Measured properties

composition	thermal conductivity (measured) [W/(m K)]
TiC (film, 1373 K)	41.4
Fe (1803 K)	35.6
In2Te3 (α, 300 K)	1.12
TaC0.99 (average value, 1500 K)	40
SiO2 (amorphous, vitreous silica, 300 K)	1.37
GdS (300 to 700 K)	21
Bi2Te3 (doped thermoelectric material)	2
KF (273 K)	7.07
Pb (293 K)	35.1
Be (773 K)	109
Al2O3 (density 3.80 g/cm3)	29
LiIO3 (α, hexagonal, along c)	0.65
Al0.51Ga0.49As0.05Sb0.95 (film, lattice-matched to GaSb, 300 K)	7.7
Au (under normal conditions)	317
Al69.7Ni20.3Co10 (decagonal quasicrystal, along periodic axis, along c, 298 K)	22
PbTe (lattice part, approximate, 298 K)	2.2